formula, source, electron affinity [eV]
Si, experimental, 4.1
Gd2O3, experimental, 2.5